Reported measurements

As measured, MnS (at 589 nm, cation coordination 4, mean if anisotropic) is found to have a refractive index of 2.43.
AgBr (Fm-3m, at 589 nm, rock salt) was studied experimentally, and its refractive index equals 2.25.
As measured, ZnSe (mid-range infrared, rounded) is found to have a refractive index of 2.4.
KNd(SO4)2(H2O) (P21/c, at 488 nm, least principal value, 298 K) was studied experimentally, and its refractive index equals 1.558.
Cu (at 633 nm) was studied experimentally, and its refractive index equals 0.16.
NaAlSi2O6 (at 589 nm, jadeite, mean index) was studied experimentally, and its refractive index equals 1.66.
As measured, GaAs (at 250 nm) is found to have a refractive index of 2.654.
As measured, SiO2 (amorphous, vitreous silica) is found to have a refractive index of 1.45.
As measured, Pb5(VO4)3Cl (at 589 nm, vanadinite, greatest principal value) is found to have a refractive index of 2.354.
Mg5(SiO4)2F2 (at 589 nm, chondrodite, middle principal value) was studied experimentally, and its refractive index equals 1.615.
As measured, Al(H3O)(UO2)(PO4)(OH)3(H2O)3 (at 589 nm, ranunculite, biaxial crystal) is found to have a refractive index of 1.664.
Si (at 365 nm) was studied experimentally, and its refractive index equals 6.5.
As measured, SrTiO3 (average index) is found to have a refractive index of 2.49.
CsAlSiO4 (at 589 nm) was studied experimentally, and its refractive index equals 1.574.
As measured, LaAl3(AsO4)2(OH)6 (at 589 nm, in the basal plane) is found to have a refractive index of 1.74.
CaAl2Si2O8 (P-1, at 589 nm, anorthite, middle principal value) was studied experimentally, and its refractive index equals 1.584.
Mg3B7O13Cl (at 589 nm, boracite, orthorhombic, least principal value) was studied experimentally, and its refractive index equals 1.66.
As measured, NaCr(SiO3)2 (at 589 nm, greatest principal value) is found to have a refractive index of 1.764.
C (Fd-3m, diamond, high-frequency optical limit) was studied experimentally, and its refractive index equals 2.4.
As measured, AlPO4(H2O)2 (at 589 nm, variscite, middle principal value) is found to have a refractive index of 1.588.
CaB3O4(OH)3(H2O) (at 589 nm, colemanite, middle principal value) was studied experimentally, and its refractive index equals 1.59.
As measured, CaCO3 (R-3c, calcite, along c) is found to have a refractive index of 1.483.
As measured, FeO(OH) (at 589 nm, goethite, middle principal value) is found to have a refractive index of 2.39.
As measured, Y3Al5O12 (at 1000 nm, cubic) is found to have a refractive index of 1.83.
As measured, HgO (293 K) is found to have a refractive index of 2.5.
As measured, GaAs (approximate) is found to have a refractive index of 3.4.
As measured, SiO2 (amorphous, at 202.5 nm, fused silica) is found to have a refractive index of 1.547.
As measured, Ca(OH)2 (hexagonal) is found to have a refractive index of 1.574.
K2Ce(NO3)5(H2O)2 (at 1050 nm, least principal value) was studied experimentally, and its refractive index equals 1.489.
As measured, Mn9Zn6Sb2Si4O28 (P-1, at 589 nm, yeatmanite, least principal value) is found to have a refractive index of 1.864.
As measured, Ca1.98Al2.01Mn1.00Si3.00O12(OH) (at 589 nm, epidote, synthetic, middle principal value) is found to have a refractive index of 1.759.
As measured, Sn (at 589 nm) is found to have a refractive index of 1.48.